Values from experiment

Cu (80 K) | measured | thermal conductivity 5.71 W/(cm K)
Y3Al5O12 (Ia-3d, garnet, doped with 1% Nd, 300 K) | measured | thermal conductivity 0.13 W/(cm K)
MnSi1.73 (polycrystal, 973 K) | measured | thermal conductivity 0.042 W/(cm K)
GaN (film, 8e+18 carriers per cm³, n-type, HVPE film on sapphire, 300 K) | measured | thermal conductivity 0.8 W/(cm K)
SiC (P63mc, 6H, N-doped, 1e19 cm-3 nitrogen, in the basal plane, 300 K) | measured | thermal conductivity 3.6 W/(cm K)
UN (94.5% dense sample, corrected to theoretical density, 873.2 K) | measured | thermal conductivity 0.174 W/(cm K)
Dy (provisional value, along c, 298.2 K) | measured | thermal conductivity 0.117 W/(cm K)
Al6Si2O13 (mullite, specimen details and porosity not reported, 326.6 K) | measured | thermal conductivity 0.0323 W/(cm K)
Lu (polycrystal, provisional value, 298.2 K) | measured | thermal conductivity 0.164 W/(cm K)
Cu (solid at its freezing point, 1358 K) | measured | thermal conductivity 3.3 W/(cm K)
TaN (2765.3 K) | measured | thermal conductivity 0.328 W/(cm K)
Ag (purity at least 99.9%, 7 K) | measured | thermal conductivity 193 W/(cm K)
SiC (ceramic, pressureless sintered with aids, density 3.08-3.15 g/cm3) | measured | thermal conductivity 0.8 W/(cm K)
Ag (fcc, 400 K) | measured | thermal conductivity 4.25 W/(cm K)
Al2O3 (ceramic, 99.5% alumina substrate) | measured | thermal conductivity 0.37 W/(cm K)
Zn (194 K) | measured | thermal conductivity 1.4 W/(cm K)